By experiment, one obtains for V (bcc, 293 K) a unit cell of a = 3.033 Å.

Measurements on Ag2Hg0.4S0.6I1.6 (body-centered cubic) yield a unit cell of a = 4.96 Å.

Measurements on CaFFeAs (P4/nmm, tetragonal) yield a unit cell of a = 3.879 Å, c = 8.601 Å.

By experiment, one obtains for TiS (P63/mmc, NiAs type, low-temperature form) a unit cell of a = 3.3 Å, c = 6.44 Å.

Measurements on KFe3(SO4)2(OH)6 (jarosite, synthesized at 95 C, contains excess hydronium) yield a unit cell of a = 7.31 Å, c = 17.042 Å.

By experiment, one obtains for CaCO3 (P6322, vaterite, proposed hexagonal cell, P6_322) a unit cell of a = 7.135 Å, c = 8.524 Å.

Measurements on Cu2Se (cubic) yield a unit cell of a = 5.761 Å.

Measurements on Fe(OH)2 (hP3) yield a unit cell of a = 3.26 Å.

Measurements on Rb2Ag2GeS4 (monoclinic) yield a unit cell of b = 22.116 Å.

By experiment, one obtains for WO3 (monoclinic) a unit cell of a = 7.297 Å, b = 7.539 Å, c = 7.688 Å.

By experiment, one obtains for C60 (fcc 3D polymer, monomer compressed at 15 GPa, 550 C; pseudo-cubic cell, true symmetry possibly R-3) a unit cell of a = 11.93 Å.

By experiment, one obtains for MgCo2 (P63/mmc, MgZn2 type (C14)) a unit cell of a = 4.86 Å, c = 7.92 Å.

Measurements on MnGa2O4 (Fd-3m, spinel, slightly oxidised sample, light yellow-brown) yield a unit cell of a = 8.461 Å.

By experiment, one obtains for Sr9In(PO4)7 (monoclinic, low-temperature modification, 300 K) a unit cell of a = 14.545 Å, b = 10.663 Å, c = 18.371 Å.

By experiment, one obtains for YbBa2Cu3O6.14 (P4/mmm, tetragonal, 10 K) a unit cell of a = 3.839 Å, c = 11.781 Å.

By experiment, one obtains for CdS (hexagonal) a unit cell of a = 4.139 Å, c = 6.705 Å.

By experiment, one obtains for Al2SiO5 (sillimanite, approximate) a unit cell of a = 7.49 Å.

By experiment, one obtains for Mg2Si2O6 (low clinoenstatite) a unit cell of a = 9.607 Å, b = 8.817 Å, c = 5.169 Å.

Measurements on Li1.25Fe0.25Ti1.5O4 (spinel, superstructure on octahedral sites) yield a unit cell of a = 8.36 Å.

By experiment, one obtains for UAl2Si2 (Pm-3m, AuCu3 type, partly disordered, different sample) a unit cell of a = 4.163 Å.

Measurements on SiC (cubic) yield a unit cell of a = 4.36 Å.

Measurements on LaGaO3 (orthorhombic) yield a unit cell of a = 5.49 Å, b = 5.52 Å.

By experiment, one obtains for KAsW2O9 (orthorhombic) a unit cell of a = 4.975 Å, b = 9.178 Å, c = 16.682 Å.

Measurements on TlCl (Pm-3m, CsCl type) yield a unit cell of a = 3.86 Å.

Measurements on TiBe2 (Fd-3m, MgCu2 type) yield a unit cell of a = 6.451 Å.

Measurements on WO3 (tetragonal, phase stable above 1013 K) yield a unit cell of a = 5.25 Å, c = 3.91 Å.

By experiment, one obtains for K2CeSi6O15 (monoclinic, unique axis c, gamma = 90.15 deg) a unit cell of a = 13.059 Å, b = 11.854 Å, c = 8.698 Å.

By experiment, one obtains for Sb0.92V1.08O4 (P42/mnm, powder, rutile, 60 K) a unit cell of a = 4.607 Å, c = 3.081 Å.

Measurements on NaCdPO4 (hexagonal) yield a unit cell of a = 10.572 Å, c = 5.772 Å.

By experiment, one obtains for La2S3 (α) a unit cell of c = 4.144 Å.

Measurements on Ga2S3 (F-43m, γ, zinc blende, low-temperature form) yield a unit cell of a = 5.181 Å.

Measurements on KCd13 (Fm-3c, NaZn13 type) yield a unit cell of a = 13.803 Å.